Reported measurements

When TaC0.82 (298 K) is measured, the resistivity is 135 μΩ cm.
Researchers measured Pt0.9Ir0.1 and found that its resistivity is 22 μΩ cm.